Fe65Si35 (powder, bcc, mechanically alloyed 50 h, nanocrystalline, 298 K) by measurement -> unit cell a = 2.819 Å
Bi2K (Fd-3m, C15 (Cu2Mg type)) by measurement -> unit cell a = 9.52 Å
Er5Rh4Ge10 (P4/mbm, Sc5Co4Si10 type) by measurement -> unit cell a = 12.889 Å, c = 4.236 Å
Tl2Ba2CuO6 (body-centered tetragonal) by measurement -> unit cell a = 3.83 Å, c = 23.2 Å
InAs0.91Sb0.09 (F-43m, film, zincblende, 298 K) by measurement -> unit cell a = 6.081 Å
PtSeTe (P-3m1, CdI2 type) by measurement -> unit cell a = 3.89 Å, c = 5.11 Å
Tl2LiBi(NO2)6 (J2_1 or related) by measurement -> unit cell a = 10.64 Å
Na4Ti2Si8O22(H2O)5 (penkvilksite-2O) by measurement -> unit cell a = 16.37 Å, b = 8.75 Å, c = 7.4 Å
(PbS)1.12VS2 (monoclinic misfit layer, PbS sublattice) by measurement -> unit cell a = 5.728 Å
Cs2AgDyCl6 (Fm-3m, elpasolite (cubic K2NaAlF6 type)) by measurement -> unit cell a = 10.712 Å
BiMnO3 (monoclinic, pseudocubic cell, bulk) by measurement -> unit cell a = 3.935 Å, b = 3.99 Å, c = 3.935 Å
Pb5Sb4S11 (α, monoclinic, mineral boulangerite) by measurement -> unit cell b = 23.454 Å
CeYb3S6 (monoclinic, unique axis c (gamma angle given)) by measurement -> unit cell a = 10.93 Å
SmFe10SiC0.5 (I41/amd, BaCd11 type) by measurement -> unit cell a = 10.092 Å, c = 6.538 Å
Ba3BP3O12 (orthorhombic, setting with a and c interchanged) by measurement -> unit cell a = 22.211 Å, b = 14.296 Å, c = 7.1 Å
LiZn9 (hexagonal) by measurement -> unit cell a = 2.782 Å, c = 4.385 Å